Experimental results

In the laboratory, CdS (P63mc, wurtzite, E1) shows a zone-centre TO phonon of 243 cm⁻¹.
According to lab measurements, ZnO (P63mc, wurtzite, A1) has a zone-centre TO phonon of 377 cm⁻¹.
According to lab measurements, AlN (P63mc, wurtzite, A1, 300 K) has a zone-centre TO phonon of 610 cm⁻¹.
In the laboratory, GaN (P63mc, wurtzite, E1, unstrained) shows a zone-centre TO phonon of 559 cm⁻¹.
According to lab measurements, GaP (F-43m, zincblende) has a zone-centre TO phonon of 367 cm⁻¹.
According to lab measurements, C (diamond, synthetic nitrogen-containing crystals, no shift after annealing) has a zone-centre TO phonon of 1332 cm⁻¹.
In the laboratory, Ge (Ge substrate, approximate value) shows a zone-centre TO phonon of 298 cm⁻¹.
According to lab measurements, CsI has a zone-centre TO phonon of 61 cm⁻¹.
According to lab measurements, RbBr (Fm-3m, rock salt) has a zone-centre TO phonon of 88.02 cm⁻¹.
In the laboratory, CuBr (F-43m, zincblende) shows a zone-centre TO phonon of 133 cm⁻¹.
In the laboratory, SiC (P63mc, α, wurtzite, A1) shows a zone-centre TO phonon of 788 cm⁻¹.
In the laboratory, CdSe (P63mc, wurtzite, A1, along c, 298 K) shows a zone-centre TO phonon of 166 cm⁻¹.
According to lab measurements, CdSe0.85Te0.15 (P63mc, wurtzite, CdTe-like mode, average of A1 and E1, 300 K) has a zone-centre TO phonon of 153 cm⁻¹.
In the laboratory, GaAs (n-type, carrier density below 7.4e16 cm-3) shows a zone-centre TO phonon of 272 cm⁻¹.
According to lab measurements, CdS (F-43m, zincblende) has a zone-centre TO phonon of 237 cm⁻¹.
According to lab measurements, CdS has a zone-centre TO phonon of 239 cm⁻¹.
In the laboratory, Pb0.829Sr0.171Se (film, PbSe-like mode) shows a zone-centre TO phonon of 50.5 cm⁻¹.
In the laboratory, CdS (P63mc, wurtzite, A1, along c, 290 K) shows a zone-centre TO phonon of 232 cm⁻¹.
According to lab measurements, C (Fd-3m, diamond, zone-centre optical mode, under applied electric field) has a zone-centre TO phonon of 1336 cm⁻¹.